Laboratory data

Experiments find that Zn (average of SRM 767 devices, T76 scale) has a superconducting temperature of 0.85 K.